[experimental] AgBr (Fm-3m, bromyrite): density = 6.474 g/cm³